Laboratory data

formula, source, piezoelectric coefficient d36 [pC/N]
Li2SO4(H2O), lab-measured, 3.3
KH2PO4 (tetragonal -42m), lab-measured, 21